Reported measurements

Experiment gives Ca5(PO4)3(OH) (monoclinic, P2_1/b setting, gamma = 120 deg, b = 2a) a unit cell of a = 9.421 Å, c = 6.881 Å.
Experiment gives CdAl2S4 (Fd-3m, spinel, metastable high-pressure phase) a unit cell of a = 10.24 Å.
Experiments find that Co(NH3)5(NCS)(NO3)2 (Fm-3m, cubic) has a unit cell of a = 10.687 Å.
Experiment gives CuInSe2 (I-42d, tetragonal) a unit cell of a = 5.751 Å, c = 11.552 Å.
Experiment gives Na7K3Mg2(SO4)6(NO3)2(H2O)6 (humberstonite) a unit cell of a = 10.9 Å, c = 24.41 Å.
Experiments find that CdFe2O4 (Fd-3m, spinel) has a unit cell of a = 8.748 Å.
Experiment gives TbRu4P12 (Im-3, filled skutterudite) a unit cell of a = 8.034 Å.
Experiment gives ZrBe2 (P6/mmm, AlB2 type) a unit cell of a = 3.82 Å, c = 3.25 Å.
Experiments find that InFeZn10O13 (P63/mmc, (1,10)-type) has a unit cell of a = 3.272 Å, c = 64.02 Å.
Experiment gives ErCr3S6 (orthorhombic) a unit cell of c = 10.5 Å.
Experiments find that Ni3GaSb (ε, hexagonal) has a unit cell of c = 5.114 Å.
Experiment gives Pb10(SiO4)3(SO4)3F2 (P63/m, apatite) a unit cell of a = 9.88 Å, c = 7.41 Å.
Experiment gives TiB2 (P6/mmm, C32) a unit cell of a = 3.024 Å.
Experiments find that Nb0.5V0.5 has a unit cell of a = 3.185 Å.
Experiment gives U2Ga3 (orthorhombic) a unit cell of a = 7.583 Å, b = 9.398 Å, c = 9.382 Å.
Experiment gives Dy(OH)2Cl (1s monoclinic) a unit cell of b = 3.65 Å.
Experiment gives Cr7C3 (orthorhombic) a unit cell of a = 4.526 Å, b = 7.01 Å, c = 12.142 Å.
Experiment gives LaSF (P4/nmm, powder, PbFCl type) a unit cell of c = 6.97 Å.
Experiments find that Tb(OH)3 (P63/m) has a unit cell of a = 6.315 Å, c = 3.603 Å.
Experiments find that Fe (Fm-3m, γ, fcc, high-temperature phase) has a unit cell of a = 3.637 Å.
Experiments find that NiGa4 (D8f, approximate composition) has a unit cell of a = 8.41 Å.
Experiment gives ZrO2 (P42/nmc, powder, tetragonal) a unit cell of a = 3.599 Å, c = 5.193 Å.
Experiment gives WC0.61 (Fm-3m, NaCl-type (B1), 38 at% C, cubic high-temperature phase) a unit cell of a = 4.22 Å.
Experiments find that Li2UN2 (hexagonal) has a unit cell of a = 5.902 Å, c = 5.324 Å.
Experiment gives Al12(OH)26(SO4)5(H2O)20 (zaherite, triclinic cell) a unit cell of a = 18.475 Å, b = 19.454 Å, c = 3.771 Å.
Experiments find that Mg3Zn3Y2 (W phase, fcc) has a unit cell of a = 6.83 Å.
Experiment gives Fe0.885S (pyrrhotite, defect niccolite, hexagonal) a unit cell of a = 3.44 Å, c = 5.709 Å.
Experiments find that NiBr2 (R-3m, trigonal) has a unit cell of a = 3.72 Å, c = 18.34 Å.
Experiments find that NiAl2O4 (Fd-3m, powder, spinel, partly inverse, inversion degree 0.857, 298 K) has a unit cell of a = 8.048 Å.
Experiments find that Rb6Si46 (Pm-3n, powder, clathrate I) has a unit cell of a = 10.272 Å.
Experiment gives MgSiP2 (I-42d, chalcopyrite, 298 K) a unit cell of a = 5.718 Å.
Experiments find that Pd6PH0.39 has a unit cell of a = 5.685 Å, b = 9.464 Å, c = 8.21 Å.